In the laboratory, Ta5Si3 (T1, tetragonal) shows a unit cell of c = 5.01 Å.
According to lab measurements, Ti2.455S4 (P63mc) has a unit cell of a = 3.42 Å, c = 11.44 Å.
In the laboratory, LiBa2B5O10 (monoclinic) shows a unit cell of a = 4.41 Å, b = 14.58 Å, c = 6.7 Å.
According to lab measurements, PbTiO3 (tetragonal, 298 K) has a unit cell of a = 3.9 Å, c = 4.15 Å.
In the laboratory, ScBO3 (R-3c, calcite type) shows a unit cell of a = 4.75 Å, c = 15.27 Å.
In the laboratory, Tb2SiO5 (RE2[SiO4]O structure type A) shows a unit cell of a = 9.08 Å, b = 6.99 Å, c = 6.71 Å.
According to lab measurements, CsCrO3F (I41/a, H0_4 type) has a unit cell of a = 5.73 Å, c = 14.53 Å.
According to lab measurements, Ho2Sn2O7 (Fd-3m, pyrochlore) has a unit cell of a = 10.37 Å.
In the laboratory, Na2WO4 (spinel) shows a unit cell of a = 9.11 Å.
In the laboratory, ZnO (hexagonal) shows a unit cell of a = 3.25 Å, c = 5.21 Å.
In the laboratory, TmH2 (Fm-3m, fluorite type) shows a unit cell of a = 5.09 Å.
In the laboratory, Bi2O(PO4)(OH) (smrkovecite) shows a unit cell of a = 6.95 Å, b = 7.49 Å, c = 10.87 Å.
In the laboratory, PbNbS3 (tetragonal) shows a unit cell of a = 4.07 Å, c = 11.92 Å.
According to lab measurements, Pt2Ge (C22) has a unit cell of a = 6.67 Å, c = 3.52 Å.
In the laboratory, FeO (Fm-3m, rock-salt, wuestite Fe_xO, nominally FeO, 298 K) shows a unit cell of a = 4.33 Å.
According to lab measurements, LaB4 (P4/mbm, ThB4 type) has a unit cell of a = 7.3 Å, c = 4.17 Å.
According to lab measurements, UBe12.89Cu0.11 (powder, nominal composition, same arc cast and annealed, 298 K) has a unit cell of a = 10.26 Å.
According to lab measurements, (NH4)2SiP4O13 (triclinic) has a unit cell of a = 15.14 Å, b = 7.68 Å, c = 4.86 Å.
In the laboratory, Y1.5Pr0.5PbSi2S8 (trigonal) shows a unit cell of a = 8.88 Å, c = 26.16 Å.
In the laboratory, Pr2SnS5 (orthorhombic, La2SnS5 type) shows a unit cell of a = 11.17 Å, b = 7.83 Å, c = 3.93 Å.
According to lab measurements, Gd2O2Se (P-3m1, hexagonal La2O3 type) has a unit cell of a = 3.87 Å, c = 6.85 Å.
In the laboratory, Sn (β, tI4, 298 K) shows a unit cell of a = 5.83 Å, c = 3.18 Å.
According to lab measurements, Ca0.86Na0.14FFeAs (P4/nmm, ZrCuSiAs type) has a unit cell of a = 3.88 Å, c = 8.6 Å.
In the laboratory, Al3.92Si1.58Cr0.50O9.79 (powder, mullite, 11.5 wt% Cr2O3, formula from wt% analysis) shows a unit cell of a = 7.57 Å, b = 7.71 Å, c = 2.9 Å.